When SiC (sample density 3.128 g/cm3, 298 K) is measured, the Poisson's ratio is 0.192.
When C (diamond, from Voigt-averaged single-crystal elastic constants) is measured, the Poisson's ratio is 0.068.
Researchers measured MoC (sample density 7.60 g/cm3, not fully dense, 298 K) and found that its Poisson's ratio is 0.2038.
When MgO (cubic) is measured, the Poisson's ratio is 0.163.
Researchers measured Mg60Cu25Gd15 (amorphous) and found that its Poisson's ratio is 0.313.
Researchers measured Al72Pd19.5Mn8.5 (quasicrystal) and found that its Poisson's ratio is 0.255.
Researchers measured Re and found that its Poisson's ratio is 0.293.
When C (Fd-3m, film, diamond, CVD polycrystalline film) is measured, the Poisson's ratio is 0.07.
Researchers measured Ni (polycrystal, soft, 293 K) and found that its Poisson's ratio is 0.312.
Researchers measured KTaO3 and found that its Poisson's ratio is 0.27.
When Ag0.43Pb18Sb1.2Te20 (polycrystal, hot pressed, up to 600 K) is measured, the Poisson's ratio is 0.28.
Researchers measured ZrB2 (298 K) and found that its Poisson's ratio is 0.144.
Researchers measured GeO2 (amorphous, vitreous, 298 K) and found that its Poisson's ratio is 0.197.
Researchers measured Cr (isotropic) and found that its Poisson's ratio is 0.21.
Researchers measured Pt and found that its Poisson's ratio is 0.393.
When Si (Fd-3m, diamond cubic, (100) orientation, 300 K) is measured, the Poisson's ratio is 0.28.
Researchers measured V (isotropic) and found that its Poisson's ratio is 0.365.
When TiO2 (P42/mnm, rutile, isotropic average) is measured, the Poisson's ratio is 0.27.
Researchers measured BaSnO3 (ceramic, 95% dense, derived from measured E and G, 298 K) and found that its Poisson's ratio is 0.22.
When YbB6 (equals c12/(c11+c12), not polycrystal average, along [100], 200 K) is measured, the Poisson's ratio is 0.195.
When ZnS (α) is measured, the Poisson's ratio is 0.3.
Researchers measured Al2O3 (ceramic, 99.9% purity) and found that its Poisson's ratio is 0.18.
When Al2O3 (film, thermally grown oxide) is measured, the Poisson's ratio is 0.22.
When KCoF3 (Pm-3m, cubic perovskite, Hill average of measured single-crystal elastic constants, 298 K) is measured, the Poisson's ratio is 0.297.
When Be2C (ceramic, hot pressed, 92% dense, 90-96% pure, 298 K) is measured, the Poisson's ratio is 0.1.
When Sb (R-3m, A7) is measured, the Poisson's ratio is 0.251.
Researchers measured Si (along [110]) and found that its Poisson's ratio is 0.064.
When Si3N4 (ceramic, hot isostatically pressed, 99-100% dense, with sintering additives) is measured, the Poisson's ratio is 0.23.
When GaN (hexagonal, Voigt average of measured single-crystal stiffnesses) is measured, the Poisson's ratio is 0.26.
When Si (Fd-3m, diamond) is measured, the Poisson's ratio is 0.221.
When Al2O3 (R-3c, ceramic, α, 99.5% pure, not fully dense (3.87 g/cm3)) is measured, the Poisson's ratio is 0.22.
When TiN (ceramic, hot isostatically pressed at 180 MPa, about 99.3% dense) is measured, the Poisson's ratio is 0.222.